Experimental results

## CuAlSe2 (77 K)
Experimental results
optical gap: 2.7 eV

## ZnO (P63mc, film, wurtzite, sol-gel, solution 2, preheated 300 C, annealed 700 C, optical transmittance)
Experimental results
optical gap: 3.3 eV

## SnO2 (film, direct transition, CVD-grown at 400 C, optical absorption)
Experimental results
optical gap: 3.9 eV

## K2Fe4O7 (powder, from absorption edge at 858 nm, UV-visible diffuse reflectance)
Experimental results
optical gap: 1.4 eV

## CdS (film, direct Tauc plot, transmittance)
Experimental results
optical gap: 2.4 eV

## BiOBr (powder)
Experimental results
optical gap: 2.9 eV

## CdS (film, direct, sputtered 190 W, 80 min, 330 C, optical transmission and reflection, 300 K)
Experimental results
optical gap: 2.4 eV

## Ga2O3 (C2/m, β, E parallel to a*, Mg-doped, (010) plane, polarized transmittance, along a*, 298 K)
Experimental results
optical gap: 4.6 eV

## ZnO (film, Al-doped, sputtered in Ar at 300 C, Tauc plot, 298 K)
Experimental results
optical gap: 3.4 eV

## TiO2 (I41/amd, film, anatase)
Experimental results
optical gap: 3.2 eV

## MoSe2 (monolayer, direct, monolayer)
Experimental results
optical gap: 1.6 eV

## InSb (5e+15 carriers per cm³, n-type, absorption edge, optical transmission)
Experimental results
optical gap: 0.2 eV

## Bi2Sn2O7 (powder, direct-transition Tauc plot, UV-vis diffuse reflectance)
Experimental results
optical gap: 2.8 eV

## SnS (film, orthorhombic, direct, undoped, as-deposited, 400 nm thick, Tauc plot, 298 K)
Experimental results
optical gap: 1.9 eV

## ZnS (film, Mn-doped, direct, mixed zincblende-wurtzite, deposited at 250 C, Tauc plot)
Experimental results
optical gap: 3.4 eV

## ZnS (P63mc, wurtzite)
Experimental results
optical gap: 3.6 eV

## Si0.91H0.09 (amorphous, film, a-Si:H, glow discharge, 9 at.% H, Tauc extrapolation)
Experimental results
optical gap: 1.6 eV

## C (Fd-3m, film, diamond, microcrystalline film)
Experimental results
optical gap: 5.4 eV

## Al2O3 (band gap or two-photon absorption threshold)
Experimental results
optical gap: 8.3 eV

## ZnO (P63mc, powder, wurtzite, diffuse reflectance UV-visible)
Experimental results
optical gap: 3.3 eV

## ZnIn2S4
Experimental results
optical gap: 2.6 eV

## SnS2 (amorphous, film, direct, n-type, chemical bath deposited)
Experimental results
optical gap: 2.4 eV

## Fe2O3 (film, hematite, direct transition, approximate)
Experimental results
optical gap: 2.2 eV

## CuSbS2 (film, film from annealed Sb2S3/Cu 50 nm, some Cu2S present, Tauc plot)
Experimental results
optical gap: 1.5 eV

## CdS (film, cubic, layer in ZnSe/CdS bilayer, optical transmission)
Experimental results
optical gap: 2.5 eV

## Ga2O3 (C2/m, (001) face, β, UV transmission)
Experimental results
optical gap: 4.7 eV

## AgGaGeS4 (100 K)
Experimental results
optical gap: 3.0 eV

## CuCrO2 (film, delafossite, Zn-doped, sol-gel)
Experimental results
optical gap: 3.0 eV

## SnO2 (film, direct, sprayed film, absorption edge plot)
Experimental results
optical gap: 4.1 eV

## AlN (film, direct-gap plot, sputtered, contains 2 or 8% oxygen, VUV thin-film absorption)
Experimental results
optical gap: 5.8 eV

## ZnS (film, SILAR-grown)
Experimental results
optical gap: 3.3 eV

## Sb2O4 (UV spectroscopy)
Experimental results
optical gap: 3.0 eV